Some typical values of the band gap are 2.25 eV for Hg3S2I2 and 2.8 eV for thallium(I) iodide.